Laboratory data

| compound | unit cell, experimental |
|---|---|
| Fe (δ, cI2, high-temperature phase) | a = 2.932 Å |
| Cs2KLuCl6 (Fm-3m, elpasolite (cubic K2NaAlF6 type)) | a = 11.027 Å |
| NiO (film, cubic, strain-free reference value for X-ray stress analysis) | a = 4.176 Å |
| PtPb (P63/mmc, NiAs type) | a = 4.26 Å |
| Fe7Th2 (P63/mmc, α, Ce2Ni7 type) | a = 5.193 Å, c = 24.785 Å |
| KSi (P-43n) | a = 12.62 Å |
| KI (Fm-3m, NaCl structure) | a = 7.052 Å |
| H2O (hexagonal ice, 273 K) | a = 4.52 Å, c = 7.36 Å |
| FeBe7 (P-6m2, Be7Rh type) | a = 4.137 Å, c = 10.72 Å |
| Na2WO4 (orthorhombic) | a = 7.72 Å, b = 10.07 Å, c = 5.58 Å |
| Fe3N (ϵ) | a = 2.7 Å, c = 4.36 Å |
| BaTi4O9 (orthorhombic) | a = 14.53 Å, c = 6.29 Å |
| Sb2S3 (stibnite) | b = 3.829 Å, c = 11.189 Å |
| Rh2S3 (orthorhombic) | a = 8.462 Å, b = 5.985 Å, c = 6.138 Å |
| Tb3Co11B4 (P6/mmm, Ce3Co11B4 type, 298 K) | c = 9.828 Å |
| WOCl3Br (I4, tetragonal) | a = 8.52 Å, c = 3.98 Å |
| La1.8Bi0.2Cu0.5Mn1.5O6 (powder, orthorhombic perovskite, 298 K) | a = 5.512 Å, b = 7.799 Å, c = 5.535 Å |
| Cu2(OH)3Br (botallackite type) | a = 5.64 Å, b = 6.139 Å, c = 6.056 Å |
| Cs2NaTiF6 (6L elpasolite, low-temperature K2LiAlF6 type) | a = 6.281 Å, c = 15.31 Å |
| Ir0.5Rh0.5 (cF4) | a = 3.824 Å |
| NiP2 (NiP2 type, monoclinic) | c = 6.071 Å |
| KYbP2O7 (NaFeP2O7 (I) type) | a = 7.535 Å, b = 10.819 Å, c = 8.542 Å |
| In2Ge2Te6 (R-3) | a = 7.086 Å, c = 21.206 Å |
| Eu (Im-3m, bcc) | a = 4.573 Å |
| Ca0.922Ba0.300Mn0.923In1.570(PO4)3 (alluaudite type, 296 K) | a = 12.47 Å, b = 12.937 Å, c = 6.562 Å |
| Np (Im-3m, γ, bcc, temperature approximate, 873 K) | a = 3.52 Å |
| Ba3Y2UO9 (cubic perovskite-related) | a = 8.7 Å |
| Lu2O2S (hexagonal) | a = 3.69 Å, c = 6.47 Å |
| La (hexagonal, 298 K) | a = 3.77 Å |
| RbCs2C60 (Fm-3m, fcc, cryolite structure) | a = 14.555 Å |
| Al2O3 (theta, monoclinic) | a = 5.63 Å, c = 11.86 Å |
| LaP7 | a = 7.923 Å, b = 11.656 Å, c = 6.989 Å |